Values from experiment

composition, source, elastic constant C33 [GPa]
"KAl3Si3O10(OH)2 (muscovite, natural crystal, monoclinic treated as hexagonal, 298 K)", measured, 54.9
"Al2O3 (trigonal, adiabatic, 298 K)", measured, 498
"Zn (P63/mmc, hcp, 670 K)", measured, 56.61
"U (α, 293 K)", measured, 267
"Co (P63/mmc, hcp, adiabatic, 298 K)", measured, 358.1
LiNbO3 (constant electric field), measured, 240.1
SiO2 (α-quartz), measured, 107
"Ca10Mg2Al4(SiO4)5(Si2O7)2(OH)4 (vesuvianite, 298 K)", measured, 166
Al2SiO4F2 (topaz), measured, 294.2
"K0.8Na0.2NbO3 (orthorhombic, [001]c-poled multidomain, constant field)", measured, 146
"CaSO4(H2O)2 (gypsum, 298 K)", measured, 72.6
La3Ga5SiO14 (langasite), measured, 261.3
"Bi (trigonal, 298 K)", measured, 37
"V2O3 (high-temperature metallic phase, 298 K)", measured, 316
"Ti (P63/mmc, hcp, 873 K)", measured, 159.3
"ZnS (hexagonal, 298 K)", measured, 140